{"formula": "(NH4)2NaFe(CN)6 (at 589 nm, least principal value)", "source": "measured", "refractive index": 1.584}
{"formula": "LiF (at 4000 nm, 298 K)", "source": "measured", "refractive index": 1.349}
{"formula": "HNaNH4AsO4(H2O)4 (at 589 nm, greatest principal value)", "source": "measured", "refractive index": 1.4791}
{"formula": "NaCa2Al4(CO3)4(OH)8Cl (P4/nmm, at 589 nm, tunisite, along c)", "source": "measured", "refractive index": 1.599}
{"formula": "Cs2Mg(CrO4)2(H2O)6 (at 589 nm, middle principal value)", "source": "measured", "refractive index": 1.6425}
{"formula": "TiO2 (P42/mnm, at 589 nm, rutile, single value)", "source": "measured", "refractive index": 2.76}
{"formula": "MgF2 (film, approximate, visible spectrum)", "source": "measured", "refractive index": 1.38}
{"formula": "MgO (at 4850 nm)", "source": "measured", "refractive index": 1.642}
{"formula": "Zn3(AsO4)2(H2O)8 (C2/m, at 589 nm, koettigite, least principal value)", "source": "measured", "refractive index": 1.622}
{"formula": "LuAlO3 (at 632.8 nm, perovskite, Pbnm, 1% Nd-doped, along b)", "source": "measured", "refractive index": 1.93}
{"formula": "BaTiO3 (at 1000 nm, in the basal plane)", "source": "measured", "refractive index": 2.338}
{"formula": "Na3Fe(SO4)3(H2O)3 (P-3, at 589 nm, ferrinatrite, in the basal plane)", "source": "measured", "refractive index": 1.556}